{"formula": "PbTa2O6 (tungsten bronze type)", "source": "measured", "ferroelectric Curie temperature [°C]": 260}
{"formula": "Sr2Bi4Ti5O18 (ceramic, co-precipitation)", "source": "measured", "ferroelectric Curie temperature [°C]": 260}
{"formula": "Pb2BiNbO6 (pyrochlore type, ferroelectricity marked uncertain)", "source": "measured", "ferroelectric Curie temperature [°C]": 475}
{"formula": "KIO3 (perovskite)", "source": "measured", "ferroelectric Curie temperature [°C]": 212}
{"formula": "K0.44Na0.52Li0.04Nb0.84Ta0.1Sb0.06O3 (ceramic)", "source": "measured", "ferroelectric Curie temperature [°C]": 253}
{"formula": "Bi0.5Na0.5TiO3 (diffuse phase transition)", "source": "measured", "ferroelectric Curie temperature [°C]": 320}
{"formula": "PbZn0.31Nb0.62Ti0.07O3", "source": "measured", "ferroelectric Curie temperature [°C]": 165}
{"formula": "Pb(Zr0.95Ti0.05)O3 (ceramic, rhombohedral R3m ferroelectric to cubic paraelectric; antiferroelectric at room temperature)", "source": "measured", "ferroelectric Curie temperature [°C]": 236}
{"formula": "Ba0.84Ca0.16Nb2O6", "source": "measured", "ferroelectric Curie temperature [°C]": 350}
{"formula": "Sr5BiTi3Nb7O30", "source": "measured", "ferroelectric Curie temperature [°C]": 10}
{"formula": "LiNbO3 (trigonal, 3m)", "source": "measured", "ferroelectric Curie temperature [°C]": 1150}
{"formula": "Pb0.85Sr0.15Zr0.53Ti0.47O3 (ceramic)", "source": "measured", "ferroelectric Curie temperature [°C]": 242}
{"formula": "BaTiO3 (P4mm, tetragonal, transition to cubic paraelectric phase)", "source": "measured", "ferroelectric Curie temperature [°C]": 130}
{"formula": "K3Li2Nb5O15 (film, single-crystal sputtered film)", "source": "measured", "ferroelectric Curie temperature [°C]": 460}
{"formula": "Pb0.91La0.09(Zr0.65Ti0.35)0.9775O3 (film, epitaxial sputtered film, nominal composition)", "source": "measured", "ferroelectric Curie temperature [°C]": 240}
{"formula": "SbNbO4", "source": "measured", "ferroelectric Curie temperature [°C]": 410}
{"formula": "Ba1.3Sr3.7Nb10O30", "source": "measured", "ferroelectric Curie temperature [°C]": 75}
{"formula": "BaTiO3 (ceramic)", "source": "measured", "ferroelectric Curie temperature [°C]": 113}
{"formula": "Pb(Mg0.33Ta0.67)O3 (perovskite)", "source": "measured", "ferroelectric Curie temperature [°C]": -98}
{"formula": "PbTiO3 (ceramic, approximate, ceramic with PbTiO3 main phase)", "source": "measured", "ferroelectric Curie temperature [°C]": 490}
{"formula": "KNbO3 (perovskite, cubic to tetragonal, on cooling)", "source": "measured", "ferroelectric Curie temperature [°C]": 450}
{"formula": "Ba0.96Cu0.04TiO3 (ceramic, nominal composition, 71% dense)", "source": "measured", "ferroelectric Curie temperature [°C]": 125}
{"formula": "LiTaO3 (near-stoichiometric)", "source": "measured", "ferroelectric Curie temperature [°C]": 690}
{"formula": "BaTiO3 (perovskite, cubic to tetragonal transition)", "source": "measured", "ferroelectric Curie temperature [°C]": 135}